Reported measurements

## Y (from polynomial fit against temperature, 298 K)
Experimental results
heat capacity: 26.43 J/(mol K)

## Al (mean over 0 to 100 C, 273 to 373 K)
Experimental results
heat capacity: 23.7 J/(mol K)

## Cr3C2 (298.15 K)
Experimental results
heat capacity: 97.75 J/(mol K)

## SiO2 (amorphous, fused silica, 298 K)
Experimental results
heat capacity: 44.1 J/(mol K)